Experimental results

AgHgSI (low-temperature orthorhombic) by measurement -> unit cell a = 10.159 Å, b = 4.648 Å, c = 9.849 Å
PbU2Se5 (orthorhombic, alternative setting, a and b interchanged) by measurement -> unit cell a = 7.79 Å, b = 8.61 Å
Ca0.98Zn0.92Mg0.07Fe0.03(CO3)2 (R-3, minrecordite (dolomite type)) by measurement -> unit cell a = 4.818 Å, c = 16.029 Å
ZrAl3 (I4/mmm, DO23) by measurement -> unit cell a = 4.02 Å, c = 17.32 Å
CdSe (hexagonal) by measurement -> unit cell a = 4.3 Å
Al6NaO9.5 (mullite type) by measurement -> unit cell a = 7.64 Å, b = 7.64 Å, c = 2.937 Å
SrSbF5 by measurement -> unit cell a = 4.378 Å, b = 8.853 Å, c = 11.233 Å
Ta2O5 (H (α), monoclinic) by measurement -> unit cell a = 35.966 Å, b = 3.81 Å, c = 3.81 Å